Reported measurements

In the laboratory, Fe (pure, 293 K) shows a density of 7897 kg/m³.
In the laboratory, Si (100 K) shows a density of 2330.8 kg/m³.
In the laboratory, Po shows a density of 9320 kg/m³.
According to lab measurements, CdCr2O4 (Fd-3m) has a density of 5790 kg/m³.
In the laboratory, Zr (293 K) shows a density of 6506 kg/m³.
According to lab measurements, VN has a density of 6102 kg/m³.
In the laboratory, Au0.8348Cu0.1652 (293 K) shows a density of 17950 kg/m³.
According to lab measurements, Ta (2000 K) has a density of 15820 kg/m³.
In the laboratory, Mg2MnO4 (Fd-3m) shows a density of 3630 kg/m³.
According to lab measurements, KNO3 (289 K) has a density of 2109 kg/m³.
According to lab measurements, WN has a density of 15940 kg/m³.
According to lab measurements, Th (α, 1300 K) has a density of 11300 kg/m³.
In the laboratory, Au (approximate) shows a density of 19200 kg/m³.
According to lab measurements, MnO2 (I4/m, cryptomelane, α) has a density of 4230 kg/m³.
According to lab measurements, Na4Al3Si9O24Cl (marialite (scapolite type)) has a density of 2550 kg/m³.
According to lab measurements, Si (diamond cubic, 298 K) has a density of 2329 kg/m³.
According to lab measurements, K (300 K) has a density of 863 kg/m³.
In the laboratory, Pt0.779Rh0.221 shows a density of 19550 kg/m³.
According to lab measurements, Fe3O4 (Fd-3m, magnetite, spinel type) has a density of 5201 kg/m³.
In the laboratory, Bi (250 K) shows a density of 9820 kg/m³.
In the laboratory, SiO2 (amorphous, 800 K) shows a density of 2190 kg/m³.
According to lab measurements, Bi4Ge3O12 (cubic -43m) has a density of 7095 kg/m³.
According to lab measurements, HfN has a density of 13840 kg/m³.
According to lab measurements, PbTe (Fm-3m, halite) has a density of 8272 kg/m³.